Some typical values of the bandgap are 2.2 eV for Li2CdSnSe4, 3.15 eV for Cd2GeO4, 2.4 eV for CsCdCeSe3 and 3.06 eV for CsCdAuS2.